Laboratory data

According to lab measurements, Co (low-temperature limit, calorimetric) has a Debye temperature of 445 K.